Experimental results

composition	superconducting temperature (measured) [K]
Mo0.62Os0.38	5.65